Laboratory data

YCrO3 (diffuse transition, from minimum of absorption slope) | measured | ferroelectric Curie temperature 430 K
BaCaNaNb5O15 (tungsten bronze) | measured | ferroelectric Curie temperature 598 K
LiNbO3 (0.8 mol% MgO-doped, stoichiometric) | measured | ferroelectric Curie temperature 1479 K
Ba0.97Mn0.03TiO3 (ceramic, tetragonal perovskite) | measured | ferroelectric Curie temperature 383 K
LiNbO3 (2.0 mol% MgO-doped, stoichiometric) | measured | ferroelectric Curie temperature 1486 K
BiFeO3 (R3c) | measured | ferroelectric Curie temperature 1083 K
Ba0.99Mg0.01Ti2O5 (polycrystal, arc-melted, at 100 kHz) | measured | ferroelectric Curie temperature 666 K
Ba0.9Ca0.1Ti2O5 (polycrystal, arc-melted, at 100 kHz) | measured | ferroelectric Curie temperature 685 K
KTa0.984Nb0.016O3 | measured | ferroelectric Curie temperature 23 K
Sr0.25Ba0.75Nb2O6 | measured | ferroelectric Curie temperature 469 K
NaNH4SO4(H2O)2 | measured | ferroelectric Curie temperature 101 K
PbTiO3 (tetragonal perovskite, tetragonal ferroelectric to cubic paraelectric) | measured | ferroelectric Curie temperature 770 K
Pb0.46Sn0.54Te (transition from cubic to rhombohedral phase; depends on carrier density) | measured | ferroelectric Curie temperature 48 K
BaBi0.7W0.3O3 | measured | ferroelectric Curie temperature 723 K
LiTaO3 (stoichiometric composition) | measured | ferroelectric Curie temperature 960 K
Nd0.45Y0.55MnO3 (polarisation along c) | measured | ferroelectric Curie temperature 24 K
CaMn7O12 | measured | ferroelectric Curie temperature 90 K
NaNbO3 | measured | ferroelectric Curie temperature 123 K
Rb2ZnCl4 (first-order, incommensurate to commensurate improper ferroelectric phase) | measured | ferroelectric Curie temperature 192 K
(NH4)2Cd2(SO4)3 | measured | ferroelectric Curie temperature 95 K
RbLiSO4 (onset of ferroelectric commensurate phase, below an antiferroelectric commensurate phase) | measured | ferroelectric Curie temperature 461 K
GeTe (low carrier concentration limit; rock-salt to rhombohedral) | measured | ferroelectric Curie temperature 670 K
Bi0.71Ba0.29Fe0.71Ti0.29O3 (ceramic, approximate, diffuse frequency-dependent maximum, 2 wt% Bi2O3 added) | measured | ferroelectric Curie temperature 740 K
Pb0.974Ge0.026Te (6.8e+17 carriers per cm³, p-type, from soft-mode frequency, cubic to rhombohedral) | measured | ferroelectric Curie temperature 76 K